Measured properties

| formula | unit cell, measured |
|---|---|
| Cs3B7O12 (monoclinic, 9-fold supercell, 293 K) | a = 59.911 Å, b = 11.52 Å, c = 34.525 Å |
| BaS2O3(H2O) | a = 20.07 Å, b = 7.19 Å, c = 7.37 Å |
| TmBa2Cu3O7.02 (orthorhombic, 10 K) | a = 3.805 Å, b = 3.876 Å, c = 11.616 Å |
| TiCo2 (P63/mmc, C36, Co-rich) | a = 4.72 Å, c = 15.39 Å |
| MgBr2 (P-3m1, CdI2 type) | a = 3.82 Å |
| Ni(ReO4)2 (P-3m1, trigonal) | a = 5.669 Å, c = 6.144 Å |
| MoB2 (hexagonal) | a = 3.04 Å, c = 3.07 Å |
| GeAsSe (orthorhombic) | b = 10.117 Å |
| Ho0.01Gd0.40Lu0.59 (powder, hexagonal, 298 K) | a = 3.56 Å, c = 5.64 Å |
| NiSO3(H2O)6 (R3, hexagonal) | c = 8.96 Å |
| Na2Au (I4/mcm, C16) | a = 7.415 Å, c = 5.522 Å |
| TaB2 (P6/mmm, hexagonal) | a = 3.088 Å, c = 3.226 Å |
| Ca3Si2O4N2 (Pa-3, powder) | a = 15.07 Å |
| Te (selenium type, hexagonal) | a = 4.457 Å, c = 5.929 Å |
| Ge4Bi2Te7 (trigonal) | a = 4.264 Å, c = 73.271 Å |
| PbFe3(PO4)2(OH)5(H2O) (kintoreite, natural sample with minor Zn, Cu, Ba, As, S) | a = 7.325 Å, c = 16.9 Å |
| Mn (β, average of two determinations, smaller 20-atom cubic cell, 298 K) | a = 6.315 Å |
| La0.9Ir4Sb10.2Sn1.8 (Im-3, powder, filled skutterudite) | a = 9.285 Å |
| URe2 (hexagonal, phase stable above 180 C) | a = 5.444 Å, c = 8.578 Å |
| MoO3 (film, α, orthorhombic, sprayed film on glass, one value given for 0-2 at% Eu) | a = 3.96 Å, b = 13.86 Å, c = 3.7 Å |
| ZrN (cubic, 298 K) | a = 4.56 Å |
| CuI (diamond-like) | a = 6.043 Å |
| ZnAl2Te4 (defect chalcopyrite, structure type marked uncertain, 298 K) | a = 5.904 Å, c = 12.05 Å |
| Ce (fcc, 298 K) | a = 5.16 Å |